Tm (298 K) | experimental | resistivity 68 μΩ cm
Mg (pure, 673.15 K) | experimental | resistivity 12 μΩ cm